In the laboratory, Cu2FeSnS4 (at 625 nm, stannite, mean of natural samples, unpolarised light) shows a reflectance of 27.3 %. In the laboratory, C (at 500 nm, graphite) shows a reflectance of 22 %. In the laboratory, CuS (at 546 nm, covellite, approximate, in air, maximum over crystal orientations) shows a reflectance of 24 %. In the laboratory, Al (film, at 600 nm, 298 K) shows a reflectance of 90.3 %. In the laboratory, Pd3Sb (at 460 nm, stibiopalladinite) shows a reflectance of 49 %. In the laboratory, Mo (at 2000 nm) shows a reflectance of 82 %. In the laboratory, Ag2FeSnS4 (I-42m, at 400 nm, hocartite, R2 polarisation; natural, some Zn on Fe site) shows a reflectance of 27.7 %. In the laboratory, KCl (at 1060 nm, mainly polished surfaces, 298 K) shows a reflectance of 4 %. In the laboratory, Fe0.875S (at 546 nm, pyrrhotite, 46.67 at. % metals, in the basal plane) shows a reflectance of 36.3 %. According to lab measurements, TlCl (at 131100 nm, reststrahlen peak maximum, 298 K) has a reflectance of 90 %. In the laboratory, Si (at 619.9 nm, derived from measured dielectric function) shows a reflectance of 35.1 %. In the laboratory, NiS (at 600 nm, millerite, unpolarised, mean over natural ore grains) shows a reflectance of 54.8 %. According to lab measurements, Hg3CrO4S2 (P21/c, at 650 nm, edoylerite, lower of two polarisations) has a reflectance of 16 %. According to lab measurements, Cu6TlSe4 (at 640 nm, sabatierite, R1 of anisotropic section) has a reflectance of 23.8 %. In the laboratory, Cu (at 10600 nm, listed for 9-11 um band) shows a reflectance of 98.4 %. In the laboratory, W (at 2500 nm, polished, near-normal incidence (10 deg), in vacuum, 1380 K) shows a reflectance of 86.6 %. According to lab measurements, AgCl (at 52000 nm, residual-ray band) has a reflectance of 19.9 %. According to lab measurements, Pb2Bi2S5 (at 546 nm, cosalite, R2, higher principal reflectance, natural mineral) has a reflectance of 45.7 %. According to lab measurements, Nb (at 506 nm) has a reflectance of 50.9 %. In the laboratory, AgPb3MnSb5S12 (at 640 nm, uchucchacuaite, R2, higher of two polarisations) shows a reflectance of 41.8 %. According to lab measurements, Cr3C2 (Pnma, at 546 nm, tongbaite) has a reflectance of 55 %. In the laboratory, Sb (at 2000 nm, polished) shows a reflectance of 60 %. In the laboratory, Rh (film, at 650 nm, fresh vacuum-deposited surface) shows a reflectance of 79.9 %. In the laboratory, Ta (at 800 nm) shows a reflectance of 64 %.